Experimental results

Fe (bcc, to hcp, 298 K) was studied experimentally, and its transition pressure equals 130 kbar.